Laboratory data

Au0.51Zn0.49 (β′ (ordered), for Zn, 701 to 923 K) by measurement -> diffusion prefactor D0 0.84 cm²/s
W (chemical diffusion, 1-25 torr N2, for N, 1273 to 2073 K) by measurement -> diffusion prefactor D0 0.00237 cm²/s
SiO2 (amorphous, self-diffusion of network oxygen; D increases linearly with oxygen pressure, for O, 1173 to 1473 K) by measurement -> diffusion prefactor D0 4.3e-06 cm²/s
Ag0.4285Mg0.5715 (polycrystal, for Ag, 773 to 873 K) by measurement -> diffusion prefactor D0 0.051 cm²/s
Co (polycrystal, β, for Co, 1323 to 1523 K) by measurement -> diffusion prefactor D0 0.367 cm²/s
Ni0.5Au0.5 (for Ni, 1149 to 1198 K) by measurement -> diffusion prefactor D0 0.09 cm²/s
NaCl (intrinsic region, for Na) by measurement -> diffusion prefactor D0 77 cm²/s
Ti0.959Fe0.041 (β, for Fe, 1273 to 1573 K) by measurement -> diffusion prefactor D0 1.7 cm²/s
Ta (α, for H, 273 to 433 K) by measurement -> diffusion prefactor D0 0.00061 cm²/s
Al (interdiffusion, extrapolated to 0 at.% Zn, for Zn, 723 to 881 K) by measurement -> diffusion prefactor D0 0.406 cm²/s
Ti (polycrystal, β, higher-energy term of two listed, for Cr, 1223 to 1873 K) by measurement -> diffusion prefactor D0 4.9 cm²/s
Ag0.83Au0.17 (for Ag, 903 to 1283 K) by measurement -> diffusion prefactor D0 0.32 cm²/s
CdS (Cd-saturated, for Cd, 973 to 1423 K) by measurement -> diffusion prefactor D0 3.4 cm²/s
SiO2 (amorphous, film, borosilicate source, for B) by measurement -> diffusion prefactor D0 0.0003 cm²/s
KAlSi3O8 (sanidine, 4He, natural sample, for He) by measurement -> diffusion prefactor D0 0.000457 cm²/s
Fe (Im-3m, α (bcc), 4.5-7.1 wt% Si, for Si, 1368 to 1620 K) by measurement -> diffusion prefactor D0 0.44 cm²/s
Ni0.789Co0.211 (for Co, 1436 to 1666 K) by measurement -> diffusion prefactor D0 0.33 cm²/s
TiC0.97 (for Ti, 2073 to 2473 K) by measurement -> diffusion prefactor D0 44000 cm²/s
Ni0.957Co0.043 (for Co, 1486 to 1641 K) by measurement -> diffusion prefactor D0 0.49 cm²/s
Co (Fm-3m, fcc, for Co, 923 to 1743 K) by measurement -> diffusion prefactor D0 2.54 cm²/s
ZnTe (for Te, 948 to 1023 K) by measurement -> diffusion prefactor D0 20000 cm²/s
Er (for Er, in the basal plane, 1479 to 1684 K) by measurement -> diffusion prefactor D0 4.51 cm²/s
KI (for I, 730 to 950 K) by measurement -> diffusion prefactor D0 0.0012 cm²/s
Ta2Ni (chemical interdiffusion in the compound, for Ni, 1423 to 1573 K) by measurement -> diffusion prefactor D0 0.0026 cm²/s
Si (intrinsic doping, inert N2 ambient, for P, 1373 to 1573 K) by measurement -> diffusion prefactor D0 3.7 cm²/s
Mo0.111Ti0.889 (intrinsic diffusion coefficient, for Mo) by measurement -> diffusion prefactor D0 0.01 cm²/s
Si (positive vacancy component, for Si) by measurement -> diffusion prefactor D0 1180 cm²/s
Co0.7Ni0.3 (polycrystal, ferromagnetic region, for Ni, 1045 to 1172 K) by measurement -> diffusion prefactor D0 2.01 cm²/s
Ge (for He, 900 to 1200 K) by measurement -> diffusion prefactor D0 0.0061 cm²/s
Zr (Im-3m, polycrystal, β, for Co, 1193 to 1741 K) by measurement -> diffusion prefactor D0 0.0033 cm²/s
Pb (for Ag, 398 to 598 K) by measurement -> diffusion prefactor D0 0.046 cm²/s
Fe (Fm-3m, γ, interstitial mechanism, for H) by measurement -> diffusion prefactor D0 0.0063 cm²/s